When EuS (from inverse Verdet constant extrapolated to zero) is measured, the Curie-Weiss temperature is 17 K.
When Tm2(SO4)3 is measured, the Curie-Weiss temperature is -11.7 K.
When CdCr2O4 (spinel) is measured, the Curie-Weiss temperature is -83 K.
When Nd2O3 is measured, the Curie-Weiss temperature is -59 K.